According to lab measurements, Pu (δ', 738 K) has a density of 15.99 g/cm³. According to lab measurements, Cu5FeS4 (bornite) has a density of 5.075 g/cm³.